| compound | magnetic order, experimental |
|---|---|
| FeOOH (goethite (α), with weak ferromagnetism) | antiferromagnetic |
| Bi0.5La0.5FeO3 (canted, weak ferromagnetic moment) | antiferromagnetic |
| Mn(OH)2 (P-3m1, trigonal, noncollinear) | antiferromagnetic |
| Gd2O2S (ceramic) | antiferromagnetic |